Researchers measured TlF3 (298 K) and found that its formation enthalpy is -136.9 kcal/mol.

Researchers measured AgNO3 and found that its formation enthalpy is -30.1 kcal/mol.

Researchers measured Ba3(AsO4)2 (298 K) and found that its formation enthalpy is -819 kcal/mol.

Researchers measured Ni3P (298 K) and found that its formation enthalpy is -50.2 kcal/mol.

Researchers measured AlH3 (298 K) and found that its formation enthalpy is -2.73 kcal/mol.

Researchers measured CdCl2(HCl)2(H2O)7 (298 K) and found that its formation enthalpy is -654.8 kcal/mol.

Researchers measured PdCl2 and found that its formation enthalpy is -39 kcal/mol.

Researchers measured (NH4)2Cr2O7 and found that its formation enthalpy is -420.07 kcal/mol.